compound	superconducting temperature (measured) [K]
Bi1.85Pb0.35Sr2Ca2Cu3.1O10 (ceramic, (Bi,Pb)-2223, nominal composition, oxygen excess unspecified; TCNQ-treated then annealed in oxygen at 300 C; zero resistivity at about 92 K)	110